Measured properties

When LiNbO3 (d33, congruent composition) is measured, the second-harmonic coefficient is 29.7 pm/V.
When LiNbO3 (at 1313 nm, d31, congruent composition) is measured, the second-harmonic coefficient is 3.2 pm/V.
Researchers measured KNbO3 (at 1313 nm, d33) and found that its second-harmonic coefficient is 16.1 pm/V.
Researchers measured LiInS2 (d24, for mid-IR use) and found that its second-harmonic coefficient is 5.9 pm/V.